Reported measurements

## Mg5Si8O20(OH)2(H2O)8 (palygorskite, orthorhombic)
Measured results
unit cell: a = 12.763 Å, b = 17.842 Å, c = 5.241 Å

## CeNi4B (superstructure, a = 8a0, 298 K)
Measured results
unit cell: a = 40 Å, c = 6.98 Å

## U (P42/mnm, β, 941 to 1048 K)
Measured results
unit cell: a = 10.754 Å, c = 5.652 Å

## Zn0.5Fe1.5SnS4 (Fd-3m, spinel)
Measured results
unit cell: a = 10.34 Å

## CsMnBr3 (P63/mmc, CsNiCl3 type)
Measured results
unit cell: a = 7.618 Å

## Ba3RuTi2O9 (P63/mmc, hexagonal BaTiO3 type)
Measured results
unit cell: a = 5.74 Å, c = 14.1 Å

## PuNbO4 (monoclinic)
Measured results
unit cell: a = 5.46 Å, b = 11.27 Å, c = 5.17 Å

## Pr0.67Sr0.33Mn0.94Fe0.06O3 (ceramic, orthorhombic perovskite, 298 K)
Measured results
unit cell: a = 5.453 Å, b = 7.707 Å, c = 5.48 Å